Laboratory data

Pb10Ge3Se3O24F2 (P63/m, powder, apatite, mean of two preparations) was studied experimentally, and its unit cell equals c = 7.55 Å. NH4HCO3 (orthorhombic) was studied experimentally, and its unit cell equals a = 7.26 Å, b = 10.71 Å, c = 8.75 Å. As measured, V3B2 (P4/mbm, D5a) is found to have a unit cell of a = 5.76 Å, c = 3.04 Å. Cu9Ga4 (γ1, D8(1-3), ordered, 30-37% Ga, stable below 645 C) was studied experimentally, and its unit cell equals a = 8.71 Å. As measured, Ba8Au5Si41 (Pm-3n, type-I clathrate, 298 K) is found to have a unit cell of a = 10.41 Å. K2Au2GeS4 (monoclinic) was studied experimentally, and its unit cell equals a = 7.64 Å, b = 14.78 Å, c = 8.99 Å. HoAs (Fm-3m, NaCl type) was studied experimentally, and its unit cell equals a = 5.77 Å. As measured, CoLi2N (C32 type (approximately)) is found to have a unit cell of a = 3.74 Å, c = 3.62 Å. As measured, Mg(B0.9806C0.0194)2 (polycrystal, zinc stearate doped tape, C content estimated from a axis, minor MgO) is found to have a unit cell of a = 3.08 Å, c = 3.53 Å. As measured, Fe2W (P63/mmc, C14 (MgZn2 type)) is found to have a unit cell of a = 4.74 Å, c = 7.73 Å. SrTiO3 was studied experimentally, and its unit cell equals a = 3.9 Å. Yb2S3 (Tl2O3 type, low temperature) was studied experimentally, and its unit cell equals a = 12.47 Å. As measured, SrPd2P2 (I4/mmm, powder, ThCr2Si2 type) is found to have a unit cell of c = 9.72 Å. As measured, Mo2C (hexagonal) is found to have a unit cell of a = 3 Å, c = 4.73 Å. AlLi (δ) was studied experimentally, and its unit cell equals a = 6.38 Å. As measured, Ca3Al2P4 (monoclinic, 200 K) is found to have a unit cell of a = 12.62 Å, b = 9.84 Å, c = 6.45 Å. Al3U (cP4) was studied experimentally, and its unit cell equals a = 4.29 Å. As measured, SiO2 (β-quartz, high-temperature form) is found to have a unit cell of a = 4.99 Å, c = 5.45 Å. As measured, Ca2Mg0.8Al0.4Si1.8O7 (P-421m, powder, melilite) is found to have a unit cell of a = 7.8 Å, c = 5.02 Å. BaFeO2F (R-3m, 15R) was studied experimentally, and its unit cell equals a = 5.77 Å, c = 35.71 Å. As measured, IrSn1.5Se1.5 (skutterudite, pseudocubic cell) is found to have a unit cell of a = 8.97 Å. As measured, PdF2 (P42/mnm, rutile) is found to have a unit cell of a = 4.96 Å, c = 3.39 Å. LiGaBr4 (LiAlCl4 type) was studied experimentally, and its unit cell equals a = 13.7 Å, b = 6.85 Å, c = 7.42 Å. Ca5(PO4)3OH (apatite) was studied experimentally, and its unit cell equals c = 6.87 Å. Ca2SiO4 (powder, γ) was studied experimentally, and its unit cell equals b = 11.28 Å. As measured, Co64V15Si16Al5 (I4/mmm, powder, D0_22, 298 K) is found to have a unit cell of a = 3.74 Å, c = 6.47 Å. As measured, RuPS (arsenopyrite type, 298 K) is found to have a unit cell of a = 5.76 Å. GdPaO4 (Fm-3m, fluorite type) was studied experimentally, and its unit cell equals a = 5.4 Å. Os (P63/mmc, hcp, 298 K) was studied experimentally, and its unit cell equals a = 2.74 Å, c = 4.32 Å. As measured, Na2KAl3(AsO4)4 (ozerovaite, orthorhombic) is found to have a unit cell of a = 10.62 Å, b = 20.94 Å, c = 6.39 Å. As measured, Gd3Sc2Al3O12 (Ia-3d, garnet) is found to have a unit cell of a = 12.42 Å. As measured, Nb (Im-3m, polycrystal, bcc, CVD, annealed 1300 C for 2 h) is found to have a unit cell of a = 3.33 Å.